[measured] Ta (polycrystal, annealed, electron-beam melted): Vickers hardness = 110 kgf/mm²